Experimental results

composition, source, shear modulus [GPa]
"Pb (Fm-3m, fcc)", measured, 5.5
"Sm0.58Y0.42S (Fm-3m, NaCl type, along [110])", measured, 50